Reported measurements

| composition | unit cell, lab-measured |
|---|---|
| Ag4(S3N2O2)9(AsF6)4(SO2) (R3c) | a = 18.249 Å, c = 35.95 Å |
| YbNd2S4 (I-43d, Th3P4 type) | a = 8.512 Å |